Reported measurements

formula, source, unit cell
Ti2O3, experimental, "a = 5.172 Å, c = 13.68 Å"
Ni0.676Fe0.35Si1.9545 (ξ), experimental, a = 5.393 Å
"La1.9Ba1.1CuO4.98 (P4/mbm, powder, tetragonal La2BaCuO5 type)", experimental, "a = 6.847 Å, c = 5.876 Å"
"Li10.35Si1.35P1.65S12 (tetragonal, 800 K)", experimental, "a = 8.765 Å, c = 12.67 Å"
Mg6Fe(OH)13CO3(H2O)4 (brugnatellite), experimental, "a = 5.47 Å, c = 15.97 Å"
BeO, experimental, a = 2.698 Å
"MgCO3 (R-3c, magnesite, synthetic)", experimental, "a = 4.633 Å, c = 15.016 Å"
Fe3Si (cubic), experimental, a = 5.64 Å